Reported measurements

As measured, LaF3 (P63/mcm, tysonite) is found to have a unit cell of a = 7.14 Å, c = 7.29 Å. As measured, LiZn0.5Ti1.5O4 (spinel, with cation-ordering superstructure) is found to have a unit cell of a = 8.37 Å. CdO (Fm-3m, rock-salt (B1)) was studied experimentally, and its unit cell equals a = 4.7 Å. WO3 (α, low-temperature monoclinic, low-temperature phase, stable -143 to -50 C) was studied experimentally, and its unit cell equals a = 5.28 Å, b = 5.16 Å, c = 7.67 Å. As measured, FePt (P4/mmm, polycrystal, L1_0, phase in Fe65Pt15Zr3B17 ribbon annealed at 800 C) is found to have a unit cell of a = 3.85 Å, c = 3.72 Å. As measured, Be (P63/mmc, hcp, along a) is found to have a unit cell of a = 2.29 Å. As measured, CaTiO3 (orthorhombic perovskite) is found to have a unit cell of a = 5.4 Å, b = 5.49 Å, c = 7.66 Å. As measured, Ba2RuO4 (I4/mmm, powder, K2NiF4 type, synthesised at 65 kbar and 1200 C) is found to have a unit cell of a = 3.99 Å, c = 13.43 Å.